Values from experiment

Q: What unit cell has been measured for Ca(Cr0.5Nb0.5)O3 (perovskite, monoclinic)?
A: a = 3.85 Å, b = 3.85 Å, c = 3.85 Å.

Q: What unit cell has been measured for Ni0.591P0.007Sn0.402 (P63/mmc, Ni3Sn2 HT, InNi2 type, composition from microprobe)?
A: a = 4.058 Å, c = 5.147 Å.

Task: give the experimental result for BaCe(CO3)2F (R3m, huanghoite, natural mineral, Ce about half of the rare earths).
Answer: unit cell a = 5.07 Å, c = 38.408 Å

Task: give the experimental result for NaB(OH)4 (P21/a setting).
Answer: unit cell a = 5.886 Å, b = 10.566 Å, c = 6.146 Å